composition, source, density [g/cm³]
"Cu5FeS4 (bornite, orthorhombic, given as specific gravity)", experimental, 5.08
V3Si, experimental, 5.706
"MgMnF6 (R-3, LiSbF6 type)", experimental, 3.39
"K2Ca2Mg(SO4)4(H2O)2 (polyhalite, specific gravity)", experimental, 2.8